{"formula": "Nb3Al (Pm-3n, A15)", "source": "measured", "superconducting temperature [K]": 19}
{"formula": "Bi2Sr2Ca2Cu3O10 (Bi2223, body-centred tetragonal, maximum Tc of the compound)", "source": "measured", "superconducting temperature [K]": 110}